Values from experiment

[experimental] Ge33As12Se55 (amorphous): Poisson's ratio = 0.27
[experimental] B4C (ceramic, hot-pressed, 97% purity, about 99% dense, unstressed, 298 K): Poisson's ratio = 0.185
[experimental] Al68.7Pd21.7Mn9.6 (quasicrystal): Poisson's ratio = 0.283
[experimental] Si3N4 (ceramic, hot pressed, typical value): Poisson's ratio = 0.27
[experimental] Hf (polycrystal, arc-melted iodide hafnium): Poisson's ratio = 0.328
[experimental] GaAs: Poisson's ratio = 0.24
[experimental] NbC: Poisson's ratio = 0.229
[experimental] AlN (ceramic, average over several tests): Poisson's ratio = 0.24
[experimental] Cu (polycrystal, 0.15% As, 0.03% Fe impurity): Poisson's ratio = 0.337
[experimental] Cu (298 K): Poisson's ratio = 0.334
[experimental] ZrO2 (ceramic, engineering ceramic): Poisson's ratio = 0.3
[experimental] Co2SiO4 (isotropic, derived from measured elastic moduli, 300 K): Poisson's ratio = 0.317
[experimental] Fe3Al2(SiO4)3 (Ia-3d, almandine garnet): Poisson's ratio = 0.27
[experimental] W (nominal handbook value): Poisson's ratio = 0.28
[experimental] NaCl0.37Br0.63 (Fm-3m, rock salt, Hill average from single-crystal elastic constants, 300 K): Poisson's ratio = 0.263
[experimental] TiC: Poisson's ratio = 0.187
[experimental] Cu (C11000 commercial-purity copper, hard temper, 296 K): Poisson's ratio = 0.33
[experimental] Pb (polycrystal, polycrystalline average): Poisson's ratio = 0.4
[experimental] MgO (Fm-3m, rock salt, 293 K): Poisson's ratio = 0.18
[experimental] W (polycrystal, annealed, commercial purity): Poisson's ratio = 0.28
[experimental] Si3N4 (ceramic, hot-pressed, 1473 K): Poisson's ratio = 0.27
[experimental] C (Fd-3m, diamond, -S12/S11 from single-crystal elastic constants, along [100], 298 K): Poisson's ratio = 0.1
[experimental] RbBr (Fm-3m, rock salt, from stiffness constants, along [100]): Poisson's ratio = 0.13
[experimental] SrCl2 (Fm-3m, fluorite, isotropic Hill average from single-crystal elastic constants, 298 K): Poisson's ratio = 0.327
[experimental] SiC (ceramic, sintered, then hot isostatically pressed): Poisson's ratio = 0.16
[experimental] Cu (soft, pure, 298 K): Poisson's ratio = 0.34
[experimental] Fe (α (bcc)): Poisson's ratio = 0.291
[experimental] Cu (typical value): Poisson's ratio = 0.35
[experimental] MgAl2O4 (isotropic, derived from measured elastic moduli, 1000 K): Poisson's ratio = 0.278
[experimental] Cu (polycrystal, rod, 291 K): Poisson's ratio = 0.35
[experimental] BeAl2O4 (olivine, Hill average from single-crystal constants, 298 K): Poisson's ratio = 0.229
[experimental] Al6Si2O13 (mullite, fully dense, 298 K): Poisson's ratio = 0.24